| composition | density [g/cm³], lab-measured |
|---|---|
| AlPO4(H2O)2 | 2.54 |
| Cu3SbS4 (I-42m, famatinite, 300 K) | 4.635 |
| Nd (P63/mmc, α, dhcp, 293 K) | 7.005 |
| Al6Si2O13 (mullite, theoretical (fully dense)) | 3.22 |
| SiC (chemical vapor deposited) | 3.21 |
| Ag0.899Pd0.101 | 10.6 |
| CoS2 (cattierite, 298 K) | 4.82 |
| Pb6(BO3)2(CrO4)O2 (Pnma, calculated from X-ray cell) | 7.391 |
| K2CrO4(Cr(OH)CrO4)2 (powder, amorphous powder) | 2.28 |
| LiAlPO4F (amblygonite, typical average for mineral) | 3.05 |
| Ce (β (hhc), 298 K) | 6.75 |
| Sn (Fd-3m, α (gray), 293 K) | 5.77 |
| CdTe (cubic) | 5.86 |
| S (yellow, 293 K) | 2.07 |
| Si (Fd-3m, diamond, 99.97% pure, 293 K) | 2.3283 |
| SiO2 (amorphous, film, thermal oxide, steam at 50-100 atm, 650 C) | 2.32 |
| NaIO3 | 4.4 |
| BN (hexagonal) | 2.26 |
| KFe3(SO4)2(OH)6 (jarosite, rhombohedral, specific gravity of mineral) | 3.2 |
| Ta2N (hexagonal) | 15.78 |
| ThS2 (Pnma, PbCl2 type) | 7.31 |
| CoAs2 (Co-safflorite, deformed marcasite, 299 K) | 7.479 |
| As4S (duranusite, calculated from X-ray cell) | 4.53 |
| Cu(ClO4)2(H2O)6 (monoclinic) | 2.22 |
| Zr5Si3 | 5.9 |
| SiO2 (tridymite M, theoretical (X-ray) density) | 2.3 |
| CaTiO3 (perovskite, from specific gravity) | 4.01 |
| SiC (β, whisker, 298 K) | 3.18 |
| As2S3 (orpiment, specific gravity) | 3.49 |
| AcClO (298 K) | 7.23 |
| AsS (realgar, natural mineral, typical average) | 3.57 |
| C (amorphous, film, tetrahedral amorphous carbon, 600 A film, pulsed laser deposited at 11 J/cm2) | 3 |